Al2O3 (R-3c, sapphire, synthetic, 293 K) | lab-measured | elastic constant C44 147.4 GPa
Ba (Im-3m, W type (bcc)) | lab-measured | elastic constant C44 9.5 GPa
Mg | lab-measured | elastic constant C44 16.5 GPa
CaCO3 (R-3c, calcite) | lab-measured | elastic constant C44 34.1 GPa
Al2O3 (R-3c, α, 900 K) | lab-measured | elastic constant C44 132.1 GPa
GaAs (F-43m, zincblende) | lab-measured | elastic constant C44 60.3 GPa
SiO2 (quartz, adiabatic) | lab-measured | elastic constant C44 57.3 GPa
Ni | lab-measured | elastic constant C44 123 GPa
SrTiO3 (Pm-3m, cubic perovskite, 295 K) | lab-measured | elastic constant C44 123.5 GPa
NH4Cl (solid, 155 K) | lab-measured | elastic constant C44 12.32 GPa
CdS (hexagonal) | lab-measured | elastic constant C44 14.89 GPa
BeO (P63mc, wurtzite, 298 K) | lab-measured | elastic constant C44 147.7 GPa
Cu0.9583Ga0.0417 | lab-measured | elastic constant C44 74.1 GPa
Cu (copper, 298 K) | lab-measured | elastic constant C44 75.3 GPa
CsCl (Pm-3m, CsCl structure, adiabatic, 298 K) | lab-measured | elastic constant C44 8.2 GPa
(ZrO2)0.879(Y2O3)0.121 (cubic) | lab-measured | elastic constant C44 61.8 GPa
CaO (Fm-3m, rocksalt) | lab-measured | elastic constant C44 80.6 GPa
NaClO3 (299 K) | lab-measured | elastic constant C44 11.73 GPa
CaO (cubic) | lab-measured | elastic constant C44 80.6 GPa
K (195 K) | lab-measured | elastic constant C44 2.17 GPa
Fe0.940Si0.060 (adiabatic, 298 K) | lab-measured | elastic constant C44 121.5 GPa
Na (Im-3m, bcc, 298 K) | lab-measured | elastic constant C44 4.5 GPa
Si (fitted to measured unstressed surface wave velocities) | lab-measured | elastic constant C44 79.7 GPa
CsI (293 K) | lab-measured | elastic constant C44 6.3 GPa